Reported measurements

Measurements on Fe3O4 yield a melting point of 1600 °C.
By experiment, one obtains for NaBr a melting point of 757 °C.
By experiment, one obtains for NpCl4 a melting point of 518 °C.
By experiment, one obtains for UN a melting point of 2800 °C.
By experiment, one obtains for MgNb2O6 a melting point of 1480 °C.
Measurements on As2O3 (P21/c, monoclinic) yield a melting point of 315 °C.
Measurements on KNO3AgNO3 (monoclinic) yield a melting point of 125 °C.
Measurements on PbCl2 yield a melting point of 492 °C.
By experiment, one obtains for XeFRuF6 (monoclinic) a melting point of 110 °C.
Measurements on ZnI2 (R-3m, CdCl2 type) yield a melting point of 446 °C.
Measurements on FeAl3 (C2/m, θ, monoclinic, incongruent) yield a melting point of 1160 °C.
By experiment, one obtains for CaYAlO4 a melting point of 1810 °C.